Q: What refractive index has been measured for CuSO4(H2O)5 (at 589 nm, triclinic, greatest principal value, 298 K)?
A: 1.543.

Task: give the experimental result for Pb3O4 (P42/mbc, at 589 nm, minium).
Answer: refractive index 2.4